Reported measurements

Measurements on GaAs (smoothed curve through literature data, 600 K) yield a linear thermal expansion coefficient of 6.59 10⁻⁶/K.
By experiment, one obtains for TaB2 (along c, 1273 to 2573 K) a linear thermal expansion coefficient of 8.4 10⁻⁶/K.
Measurements on Rh (powder, 508 K) yield a linear thermal expansion coefficient of 9.02 10⁻⁶/K.
Measurements on Si3N4 (ceramic, substrate ceramic, density 3.22 g/cm3) yield a linear thermal expansion coefficient of 2.6 10⁻⁶/K.
By experiment, one obtains for CaF2 a linear thermal expansion coefficient of 19.2 10⁻⁶/K.
Measurements on CaCO3 (aragonite, along a, 273 to 373 K) yield a linear thermal expansion coefficient of 10 10⁻⁶/K.
Measurements on SiC (ceramic, pressureless sintered) yield a linear thermal expansion coefficient of 4.6 10⁻⁶/K.
Measurements on Mn (293 to 473 K) yield a linear thermal expansion coefficient of 23.3 10⁻⁶/K.
Measurements on MgO (cubic, 811 to 1255 K) yield a linear thermal expansion coefficient of 15.7 10⁻⁶/K.
By experiment, one obtains for Ag (room temperature or 0-100 C mean) a linear thermal expansion coefficient of 18.8 10⁻⁶/K.
By experiment, one obtains for Ti2AlC (211 MAX phase, along c) a linear thermal expansion coefficient of 9.2 10⁻⁶/K.
Measurements on CaCO3 (calcite, along c, 323 K) yield a linear thermal expansion coefficient of 26.6 10⁻⁶/K.
By experiment, one obtains for AgCl (300 K) a linear thermal expansion coefficient of 30.1 10⁻⁶/K.
Measurements on C (graphite, along c, 273 to 373 K) yield a linear thermal expansion coefficient of 26 10⁻⁶/K.
Measurements on CdS (P63mc, wurtzite, average, in the basal plane) yield a linear thermal expansion coefficient of 5 10⁻⁶/K.
Measurements on WC (mean, 293 to 973 K) yield a linear thermal expansion coefficient of 6.2 10⁻⁶/K.
By experiment, one obtains for Se (298 K) a linear thermal expansion coefficient of 37.8 10⁻⁶/K.
By experiment, one obtains for ZnAl2O4 (Fd-3m, gahnite, 313 K) a linear thermal expansion coefficient of 5.95 10⁻⁶/K.
Measurements on RbNaCaTh(Si8O20) (tetragonal, along c, 573 K) yield a linear thermal expansion coefficient of 9.8 10⁻⁶/K.
By experiment, one obtains for Zr a linear thermal expansion coefficient of 5.82 10⁻⁶/K.
By experiment, one obtains for Na2.5Zr2Si1.5P1.5O12 (NaSICON, along a, 298 to 1263 K) a linear thermal expansion coefficient of 2.48 10⁻⁶/K.
Measurements on MnAl2O4 (spinel, 273 to 973 K) yield a linear thermal expansion coefficient of 8 10⁻⁶/K.
Measurements on NH4Br (solid, 298 K) yield a linear thermal expansion coefficient of 56.6 10⁻⁶/K.
Measurements on Cu (873 K) yield a linear thermal expansion coefficient of 20.9 10⁻⁶/K.